Experimental results

Experiments find that K2.89Li1.55Nb5.11O15 (tetragonal) has an elastic constant C13 of 59 GPa.